[experimental] CaBr2(H2O)6 (J1_3 type): unit cell = c = 3.98 Å
[experimental] Ba(Fe0.5Re0.5)O3 (perovskite, (NH4)3FeF6 type): unit cell = a = 8.05 Å
[experimental] In2.1Pb4Bi3.9Se13: unit cell = a = 22.273 Å, b = 27.488 Å, c = 4.142 Å
[experimental] CuZn(CO3)(OH)2 (rosasite, P2_1/a setting): unit cell = a = 12.88 Å, b = 9.36 Å, c = 3.164 Å
[experimental] SnSc3C (Pm-3m, cubic antiperovskite): unit cell = a = 4.516 Å
[experimental] NiMgSiO4 (powder, olivine, Pbnm setting, partly ordered Ni/Mg, 298 K): unit cell = a = 4.736 Å, b = 10.168 Å, c = 5.94 Å
[experimental] Pt (cubic, 300 K): unit cell = a = 3.923 Å
[experimental] TlCN (Pm-3m): unit cell = a = 3.994 Å
[experimental] La2Ni22C3 (orthorhombic): unit cell = a = 11.45 Å, b = 15.12 Å, c = 14.63 Å
[experimental] ThN: unit cell = a = 5.16 Å
[experimental] Ce2S3 (γ): unit cell = a = 8.635 Å
[experimental] Nd5Fe18B18 (NdFe4B4 type): unit cell = a = 7.117 Å, c = 35.071 Å
[experimental] Ca5(PO4)3F (fluorapatite): unit cell = a = 9.367 Å, c = 6.884 Å
[experimental] Ti35Mn42V23 (P63/mmc, C14 Laves): unit cell = a = 4.908 Å, c = 7.998 Å
[experimental] Tb2S3 (α (orthorhombic)): unit cell = a = 7.303 Å, c = 3.901 Å
[experimental] Cr18Mo42Ni40 (P-phase): unit cell = a = 9.07 Å, b = 16.98 Å, c = 4.75 Å